BeO was studied experimentally, and its cohesive energy equals 282.8 kcal/mol.

W (atomization enthalpy at 298 K, 298 K) was studied experimentally, and its cohesive energy equals 200 kcal/mol.

As measured, Cs (enthalpy of atomisation at 298 K, not 0 K, 298.15 K) is found to have a cohesive energy of 18.67 kcal/mol.

C (diamond) was studied experimentally, and its cohesive energy equals 170.8 kcal/mol.

Xe (solid, to monatomic vapour at the melting point) was studied experimentally, and its cohesive energy equals 3.76 kcal/mol.

As measured, B (amorphous, atomization enthalpy at 298.15 K, 298.15 K) is found to have a cohesive energy of 134.82 kcal/mol.

Ni (enthalpy of atomisation at 298 K, 298 K) was studied experimentally, and its cohesive energy equals 101.61 kcal/mol.

Yb (heat of sublimation at 25 C, 298 K) was studied experimentally, and its cohesive energy equals 36.473 kcal/mol.

Na (standard sublimation enthalpy) was studied experimentally, and its cohesive energy equals 26.4 kcal/mol.

As measured, Na (heat of vaporization to atoms) is found to have a cohesive energy of 26 kcal/mol.

As measured, Pd (enthalpy of atomization at 298.15 K, 298 K) is found to have a cohesive energy of 91 kcal/mol.

PbI2 (P-3m1, CdI2 type) was studied experimentally, and its cohesive energy equals 139.7 kcal/mol.

As measured, Na (heat of sublimation to atoms at 25 C, 298 K) is found to have a cohesive energy of 25.9 kcal/mol.

As measured, Cd (standard enthalpy of atomization at 298 K, 298 K) is found to have a cohesive energy of 26.97 kcal/mol.

V (enthalpy of vaporization, solid to gaseous atoms) was studied experimentally, and its cohesive energy equals 122 kcal/mol.

Zn (enthalpy of formation of gaseous atoms, 298 K) was studied experimentally, and its cohesive energy equals 31 kcal/mol.

As measured, Eu (sublimation enthalpy at 25 C, 298 K) is found to have a cohesive energy of 41.1 kcal/mol.

Cu (sublimation energy to atomic vapour) was studied experimentally, and its cohesive energy equals 81.52 kcal/mol.

Sr (sublimation heat at 0 K, 0 K) was studied experimentally, and its cohesive energy equals 39 kcal/mol.

Sb (enthalpy of atomisation at 298 K, 298.15 K) was studied experimentally, and its cohesive energy equals 62.7 kcal/mol.

Cd (standard enthalpy of formation of gaseous atoms) was studied experimentally, and its cohesive energy equals 27 kcal/mol.

C (graphite, atomization enthalpy at 298.15 K, 298.15 K) was studied experimentally, and its cohesive energy equals 171.3 kcal/mol.

As measured, Fe (bcc, heat of sublimation) is found to have a cohesive energy of 100 kcal/mol.

As measured, Li (sublimation enthalpy to monatomic gas at 298 K, 298 K) is found to have a cohesive energy of 38.44 kcal/mol.

As measured, Ce (heat of sublimation at 298 K, 298 K) is found to have a cohesive energy of 101.15 kcal/mol.

Np (orthorhombic, heat of sublimation) was studied experimentally, and its cohesive energy equals 113 kcal/mol.

Cu (heat of sublimation at 25 C, 298 K) was studied experimentally, and its cohesive energy equals 81 kcal/mol.

CdS (atomization energy per formula unit) was studied experimentally, and its cohesive energy equals 128 kcal/mol.

Li (standard enthalpy of atomization at 298 K, 298 K) was studied experimentally, and its cohesive energy equals 37.07 kcal/mol.

As measured, GaP is found to have a cohesive energy of 165.8 kcal/mol.

As measured, Se (sublimation enthalpy at 298 K, 298 K) is found to have a cohesive energy of 55.6 kcal/mol.

Mg (heat of sublimation, approximate) was studied experimentally, and its cohesive energy equals 36.3 kcal/mol.